Experiment gives Nb2O5 (298 K) a formation enthalpy of -1900 kJ/mol.
Experiments find that AlF3 (298 K) has a formation enthalpy of -1497 kJ/mol.
Experiments find that La2(SeO4)3(H2O)5 (crystalline, 298.15 K) has a formation enthalpy of -4555 kJ/mol.
Experiments find that Co(OH)2 (β, 298 K) has a formation enthalpy of -549 kJ/mol.
Experiment gives NiO (298 K) a formation enthalpy of -245.2 kJ/mol.
Experiment gives Zn(NH3)2Cl2 (orthorhombic) a formation enthalpy of -699 kJ/mol.
Experiment gives Al2O3 (γ, 298 K) a formation enthalpy of -1610 kJ/mol.
Experiment gives Ba(BrO3)2 (298 K) a formation enthalpy of -752.66 kJ/mol.
Experiments find that H2SiO3 (298 K) has a formation enthalpy of -1189 kJ/mol.
Experiment gives CaC2 (298 K) a formation enthalpy of -59.1 kJ/mol.
Experiments find that PbO2 (298 K) has a formation enthalpy of -276.6 kJ/mol.
Experiments find that NH4H2PO4 (relative to white phosphorus, 298.15 K) has a formation enthalpy of -1445.1 kJ/mol.
Experiments find that UBr2I2 (298 K) has a formation enthalpy of -660.4 kJ/mol.
Experiment gives HAuCl4(H2O)4 (298 K) a formation enthalpy of -1493 kJ/mol.
Experiments find that Rb2O (constant-enthalpy free-energy fit from 298 K, 298 K) has a formation enthalpy of -330.1 kJ/mol.
Experiment gives WCl2 (298 K) a formation enthalpy of -257.3 kJ/mol.
Experiments find that BiOCl (tetragonal, 298 K) has a formation enthalpy of -366.9 kJ/mol.
Experiments find that NiSO4(H2O)6 (α, tetragonal, green) has a formation enthalpy of -2682.8 kJ/mol.
Experiments find that Na4V2O7 (298 K) has a formation enthalpy of -3037.2 kJ/mol.
Experiment gives Cu9Sb2 (ε) a formation enthalpy of -5.9 kJ/mol.
Experiments find that KNO3 (298.15 K) has a formation enthalpy of -494.63 kJ/mol.
Experiment gives Ni0.77Al0.23(NO3)0.13(CO3)0.05(OH)2(H2O)0.6 (layered double hydroxide) a formation enthalpy of -908.42 kJ/mol.
Experiments find that CoP3 (298 K) has a formation enthalpy of -204.6 kJ/mol.
Experiments find that RbBr (298 K) has a formation enthalpy of -389.2 kJ/mol.